Al2O3 by measurement -> Vickers hardness 20 GPa